Laboratory data

- HgS (metacinnabar): density (lab-measured) 7.7 g/cm³
- Al (approximate value, 298 K): density (lab-measured) 2.7 g/cm³
- CaF2 (Fm-3m, fluorite, calculated from unit cell): density (lab-measured) 3.18 g/cm³
- Ca6Mn2(SO4)2(CO3)2(OH)12(H2O)24 (P63, jouravskite): density (lab-measured) 1.95 g/cm³
- NaAlSiO4 (high nepheline, orthorhombic, 293 K): density (lab-measured) 2.47 g/cm³
- NH4CuSO3 (R-3m, hexagonal, directly measured density): density (lab-measured) 2.73 g/cm³
- SiO2 (amorphous, vitreous silica, Corning 7940 fused silica): density (lab-measured) 2.202 g/cm³
- FeS2 (Pnnm, orthorhombic): density (lab-measured) 4.92 g/cm³
- Lu2SiO5: density (lab-measured) 7.4 g/cm³
- H2O (ice, 273 K): density (lab-measured) 0.922 g/cm³
- Ti5Si3: density (lab-measured) 4.32 g/cm³
- LiAg3O2 (Ibam): density (lab-measured) 7.04 g/cm³
- AgCl (Fm-3m, cerargyrite, approximate specific gravity of mineral): density (lab-measured) 5.55 g/cm³
- Cu5GdS4 (hexagonal Cu5RTe4 type): density (lab-measured) 5.25 g/cm³
- TiB2 (whisker): density (lab-measured) 4.5 g/cm³
- Na(NH4)H(PO4)(H2O)4 (stercorite): density (lab-measured) 1.62 g/cm³
- CaHAsO4(H2O)2 (pharmacolite, synthetic): density (lab-measured) 2.71 g/cm³
- CaCO3 (R-3c, calcite, specific gravity of natural mineral): density (lab-measured) 2.72 g/cm³
- Ni80P20 (amorphous): density (lab-measured) 8 g/cm³
- Ni0.588Fe0.412 (60 wt% Ni): density (lab-measured) 8.35 g/cm³
- YCl3 (298 K): density (lab-measured) 2.61 g/cm³
- Au3.69Ba4Ge2Te9 (orthorhombic, X-ray density): density (lab-measured) 7.025 g/cm³
- NaBe4SbO7 (P63mc, swedenborgite, calculated from X-ray cell): density (lab-measured) 4.316 g/cm³
- U2Ti: density (lab-measured) 15.2 g/cm³